Q: What density has been measured for ZnO (P63mc, wurtzite)?
A: 5.624 g/cm³.

Q: What density has been measured for Ag2Se?
A: 8.2 g/cm³.

Q: What density has been measured for Pu?
A: 19.78 g/cm³.

Q: What density has been measured for Cs2S6 (P-1, triclinic)?
A: 3.076 g/cm³.

Q: What density has been measured for V3Si (specific gravity)?
A: 5.74 g/cm³.

Q: What density has been measured for NpSi2 (I41/amd, ThSi2 type)?
A: 9.03 g/cm³.

Task: give the experimental result for MgSO4 (orthorhombic, calculated from X-ray cell).
Answer: density 2.908 g/cm³

Task: give the experimental result for CoI2(NH3)6 (cubic, 298 K).
Answer: density 2.096 g/cm³

Q: What density has been measured for (NH4)2GeF6 (hexagonal, 298 K)?
A: 2.564 g/cm³.

Q: What density has been measured for SiC (ceramic, sintered, 1673 K)?
A: 3.09 g/cm³.

Q: What density has been measured for RbAu (Pm-3m, CsCl type)?
A: 6.78 g/cm³.

Task: give the experimental result for Cu2Pb5(SO4)3(CO3)(OH)6 (Pmn21, caledonite, calculated from X-ray cell).
Answer: density 5.689 g/cm³

Q: What density has been measured for MnCO3 (rhodochrosite)?
A: 3.6992 g/cm³.

Task: give the experimental result for Sb2S3 (Pnma, stibnite).
Answer: density 4.6 g/cm³

Task: give the experimental result for SbI3 (trigonal, 298 K).
Answer: density 5.01 g/cm³

Task: give the experimental result for Po (298 K).
Answer: density 9.31 g/cm³

Task: give the experimental result for LaAl4 (tetragonal).
Answer: density 4.08 g/cm³

Q: What density has been measured for Sn2P2S6?
A: 3.56 g/cm³.

Task: give the experimental result for K2ZnO2 (Ibam).
Answer: density 3.45 g/cm³

Task: give the experimental result for Sn (bct, 293 K).
Answer: density 7.29 g/cm³

Q: What density has been measured for Fe7S8 (pyrrhotite, hexagonal)?
A: 4.62 g/cm³.

Task: give the experimental result for HAl(UO2)4(PO4)4(H2O)16 (sabugalite, X-ray density).
Answer: density 3.15 g/cm³

Task: give the experimental result for Al2SiO5 (kyanite, natural mineral).
Answer: density 3.63 g/cm³

Task: give the experimental result for CoSiF6(H2O)6 (298 K).
Answer: density 2.087 g/cm³

Q: What density has been measured for CaCO3 (R-3c, calcite, low-Mg calcite, below 4 mol% MgCO3)?
A: 2.72 g/cm³.

Task: give the experimental result for Ba(Nd0.5Nb0.5)O3 (perovskite-type).
Answer: density 6.48 g/cm³

Task: give the experimental result for MnO2 (pyrolusite, specific gravity).
Answer: density 5 g/cm³

Q: What density has been measured for GdI3 (BiI3 type, doped with 2% Ce)?
A: 5.22 g/cm³.